| composition | monoclinic angle β [°], measured |
|---|---|
| Nd3Fe27.4Ti1.6 (Nd3(Fe,Ti)29 type) | 96.9 |
| K0.8Mg0.7Fe1.4Al0.4Si3.6O10(OH)2 (celadonite) | 100.1 |
| (NH4)(VO)(PO4)(H2O) | 91.092 |
| (NH4)2(PO3OH) (phosphammite) | 113.4 |
| KYGeS4 (monoclinic) | 108.07 |
| CsTm(SO4)2(H2O)4 | 94.47 |
| (Cr(HP2O7)(NH3)3)2(H2O)4 (fac isomer) | 97.81 |
| AgPbSbS3 (freieslebenite, monoclinic) | 92.25 |
| KMo2P3O13 (β) | 106.96 |
| K0.001Na0.064Ca0.753Mg0.792Mn0.006Fe0.263Ti0.035Al0.385Si1.731O6 (augite) | 106.52 |
| ThSiO4 (huttonite) | 104.99 |
| AsS (realgar) | 106.55 |
| Ca(IO3)2(H2O) (brüggenite) | 95.25 |
| Mg2UO2(CO3)3(H2O)18 (bayleyite) | 92.9 |
| Ag2S (monoclinic, acute-angle cell setting) | 55 |
| Ca7.97Mg9.47Fe0.56P12O48 (stanfieldite, 298 K) | 99.954 |
| BiVO4 (clinobisvanite (monoclinic scheelite type)) | 134.23 |
| SrSiN2 (monoclinic P21/c) | 113.5 |
| Li(UO2)(BO3) | 105 |
| Cr2Sn3Se7 (monoclinic) | 105.21 |
| Pb14.6Sb14.4O0.2S36 (chovanite, monoclinic) | 106.06 |
| Al2Si4O10(OH)2 (pyrophyllite 2M1, 298 K) | 99.92 |
| SrBi2O4 (powder) | 95.5 |
| NaH2AsO4(H2O) | 90 |